PdBi2 (C2/m, at 640 nm, froodite, R1, lower of two polarisations, natural mineral) | experimental | reflectance 58 %
Al (film, at 8000 nm, evaporated film) | experimental | reflectance 98 %
NiS (at 400 nm, millerite, R2 of anisotropic pair R1-R2, polarised) | experimental | reflectance 30 %
Te (at 700 nm, tellurium, R1 of bireflectance pair, polished section) | experimental | reflectance 52 %
C (at 580 nm, graphite, R2, maximum for polarised light) | experimental | reflectance 21 %
Mn (at 406 nm) | experimental | reflectance 54 %
Cu31S16 (P21/c, at 400 nm, djurleite, R2, higher of two polarisation values) | experimental | reflectance 36 %
Sb (at 1600 nm) | experimental | reflectance 65 %
Sb2S3 (at 370 nm, stibnite, mean over grains, unpolarised, in air) | experimental | reflectance 39 %
MoS2 (at 589 nm, molybdenite, along c) | experimental | reflectance 19 %
Ag (film, at 9000 nm, chemically deposited, normal incidence) | experimental | reflectance 99 %
NiSe (at 700 nm, mäkinenite, R2, polished section) | experimental | reflectance 53 %
Pb4FeSb6S14 (P21/c, at 400 nm, jamesonite, R1, minimum for polarised light) | experimental | reflectance 38 %
NiS (at 546 nm, millerite, approximate, in air, minimum over crystal orientations) | experimental | reflectance 50 %
Cr (film, at 400 nm, plated on stainless steel, 298 K) | experimental | reflectance 48 %
Cu (film, at 10000 nm, freshly evaporated) | experimental | reflectance 99 %
Ir (at 1000 nm, specular) | experimental | reflectance 78 %
CaWO4 (scheelite, polished section, visible light) | experimental | reflectance 10 %
Cu3AsS4 (Pmn21, at 400 nm, enargite, R2, maximum, polarised) | experimental | reflectance 30 %
CdTe (at 400 nm) | experimental | reflectance 34 %
Ge (Fd-3m, at 20000 nm, diamond) | experimental | reflectance 34 %
ZrO2 (at 589 nm, baddeleyite, minimum of anisotropic reflectance) | experimental | reflectance 13 %
PbBi2S4 (Pnma, at 580 nm, galenobismutite, R2, polished section) | experimental | reflectance 48 %
Ag (film, at 800 nm, freshly evaporated mirror coating) | experimental | reflectance 99 %